Experimental results

According to lab measurements, InP (cubic, heavy holes) has a hole mass of 0.58 m_e.
According to lab measurements, GaAs has a hole mass of 0.48 m_e.
According to lab measurements, PbTe (second (heavy-hole) valence band, p-type, from transport analysis, heavy holes) has a hole mass of 1.5 m_e.
In the laboratory, SiC (P63mc, film, 4H, slightly compensated n-type epitaxial layer, in the basal plane) shows a hole mass of 0.66 m_e.
According to lab measurements, InSb (density-of-states) has a hole mass of 0.39 m_e.
In the laboratory, GaP (from low-temperature measurements) shows a hole mass of 0.6 m_e.
According to lab measurements, GaAs has a hole mass of 0.62 m_e.
According to lab measurements, PbTe (lightly doped, 300 K) has a hole mass of 0.29 m_e.
In the laboratory, Ge (Fd-3m, diamond, density-of-states, 300 K) shows a hole mass of 0.37 m_e.
In the laboratory, InP (F-43m, zincblende, heavy holes) shows a hole mass of 0.4 m_e.
In the laboratory, GaSb (heavy holes, 300 K) shows a hole mass of 0.33 m_e.
In the laboratory, Ge (approximate, averaged over anisotropy, light holes) shows a hole mass of 0.04 m_e.
In the laboratory, InP (F-43m, zincblende, heavy holes, 300 K) shows a hole mass of 0.6 m_e.
In the laboratory, InP (F-43m, zincblende, light holes) shows a hole mass of 0.11 m_e.
According to lab measurements, InAs (4 K) has a hole mass of 0.4 m_e.
In the laboratory, HgSe (F-43m, sphalerite) shows a hole mass of 0.55 m_e.